Values from experiment

Hf (Richardson value) was studied experimentally, and its work function equals 3.6 eV.
As measured, Ag ((100) face) is found to have a work function of 4.28 eV.
Ir (polycrystal, Richardson plot value, fitted with A) was studied experimentally, and its work function equals 5.27 eV.
Ag (Fm-3m, fcc, thermal work function) was studied experimentally, and its work function equals 4.31 eV.
Nb (approximate, 1050 to 2100 K) was studied experimentally, and its work function equals 4.19 eV.
As measured, MoO3 (film) is found to have a work function of 6.69 eV.
As measured, ZrC (1400 K) is found to have a work function of 3.53 eV.
As measured, Ti ((0001) face, 1x1 surface) is found to have a work function of 4.7 eV.
As measured, Ge is found to have a work function of 4.56 eV.
In (polycrystal) was studied experimentally, and its work function equals 4.09 eV.
As measured, Nb (Im-3m, bcc) is found to have a work function of 4.3 eV.
As measured, Ba3Gd4O9 (thermionic, 1300 K) is found to have a work function of 2.4 eV.